Experimental results

In the laboratory, SrF2 (Hill average of single-crystal elastic constants, 260 K) shows a shear modulus of 35 GPa.

According to lab measurements, Au (Fm-3m, fcc, annealed, 298 K) has a shear modulus of 28 GPa.

According to lab measurements, Dy (P63/mmc, α, hcp, 300 K) has a shear modulus of 25 GPa.

In the laboratory, Al2O3 (R-3c, ceramic, α, 99.9% pure, grain size 1-6 um, density 3.96 g/cm3) shows a shear modulus of 158 GPa.

In the laboratory, Pb (293 K) shows a shear modulus of 7.7 GPa.

In the laboratory, Si (Fd-3m, diamond, isotropic polycrystal average) shows a shear modulus of 71 GPa.

According to lab measurements, Pb (approximate, depends on sample preparation) has a shear modulus of 5.4 GPa.

According to lab measurements, SiO2 (amorphous, fused silica) has a shear modulus of 30 GPa.

According to lab measurements, Ge (treated as isotropic solid) has a shear modulus of 56 GPa.

In the laboratory, Al shows a shear modulus of 28 GPa.

In the laboratory, Cu shows a shear modulus of 45 GPa.

In the laboratory, MgSiO3 (enstatite, Voigt-Reuss-Hill average, 298 K) shows a shear modulus of 76 GPa.